Researchers measured MgO (isothermal, 298 K) and found that its bulk modulus is 161 GPa.
Researchers measured C60 (sc, orientational glass, mainly pentagon-oriented molecules, average of measurements, 70 K) and found that its bulk modulus is 14 GPa.
When GaN (hexagonal, Voigt average of measured single-crystal stiffnesses) is measured, the bulk modulus is 194 GPa.
Researchers measured NbC0.97 (ceramic, hot-pressed, corrected to zero porosity, 298 K) and found that its bulk modulus is 268 GPa.
Researchers measured Pb and found that its bulk modulus is 50 GPa.
When KCl (isothermal, 800 K) is measured, the bulk modulus is 12 GPa.
When MgF2 is measured, the bulk modulus is 101 GPa.
Researchers measured Fe2O3 (R-3c, polycrystal, hematite, adiabatic, polycrystalline average, 298 K) and found that its bulk modulus is 207 GPa.
Researchers measured SiC (P63mc, 6H) and found that its bulk modulus is 215 GPa.
Researchers measured C (graphite, Reuss value from single-crystal elastic constants, 298 K) and found that its bulk modulus is 36 GPa.
Researchers measured MnSnO3 (powder, perovskite, isothermal, high-pressure phase, extrapolated to zero pressure, K' assumed 4) and found that its bulk modulus is 196 GPa.
Researchers measured B and found that its bulk modulus is 178 GPa.
Researchers measured Yb (298 K) and found that its bulk modulus is 13 GPa.
Researchers measured Ni (cubic, derived from single-crystal elastic constants, 80 K) and found that its bulk modulus is 187 GPa.
When Ca5(PO4)3F (fluorapatite) is measured, the bulk modulus is 86 GPa.
When Mn (298 K) is measured, the bulk modulus is 119 GPa.